Values from experiment

compound & method & Curie-Weiss temperature [K] \\
\hline
Gd7Rh3 & experiment & 134 \\
TmAl & experiment & -2 \\
Er2RhSi3 (AlB2-derived hexagonal) & experiment & 6 \\
PrMnO3 (antiferromagnetic sample with about 4% Mn4+) & experiment & 5 \\
Ge0.92Mn0.08Te (polycrystal, 1.5e+21 carriers per cm³, rhombohedrally distorted NaCl) & experiment & 45 \\
Rb0.88Mn(Fe(CN)6)0.96(H2O)0.6 (LT phase, fit from 100 to 250 K) & experiment & 15 \\
NiCr2O4 (spinel) & experiment & -570 \\
Tb2PdSi3 & experiment & 28 \\
UBe13 (Curie-Weiss fit above 150 K) & experiment & -53 \\
SrCo2P2 (Curie-Weiss fit 200-300 K, along a) & experiment & -95.2 \\
CePt2Si2 & experiment & -85 \\
NaCrS2 & experiment & 30 \\
(NH4)2FeF5(H2O) (Pbcn) & experiment & -8.5 \\
EuS & experiment & 18 \\
VSe (P63/mmc, NiAs type (B8_1), Curie-Weiss fit above 163 K) & experiment & -2570 \\
CeAg2Sn2 & experiment & 0.9 \\
GdFe4As12 (Im-3, polycrystal, filled skutterudite, Curie-Weiss fit above 150 K) & experiment & 23 \\
FeF3 (crystalline) & experiment & -610 \\
Er (P63/mmc, hcp, along c) & experiment & 61.7 \\
GdPd2Si2 & experiment & -45.5 \\
LiRhMnO4 (spinel) & experiment & -20 \\
KMn0.905Ni0.095F3 (fitted above 450 K) & experiment & -164 \\
Cs2NaTbCl6 (elpasolite, Curie-Weiss fit only above 0.28 K, up to 4.2 K; singlet ground state) & experiment & -0.12 \\
Sr4Ru3O10 (Pbam, Pauli susceptibility subtracted, field 0.1 T, in the basal plane) & experiment & 105 \\